Measured properties

Cr (Debye fit near T = 0.3 theta, calorimetric) by measurement -> Debye temperature 430 K
KCl (mostly from very low temperature heat capacity, calorimetric) by measurement -> Debye temperature 230 K